Experiments find that C (Fd-3m, diamond, natural) has a Knoop hardness of 8000 kgf/mm².

Experiment gives TlCl (Pm-3m) a Knoop hardness of 13 kgf/mm².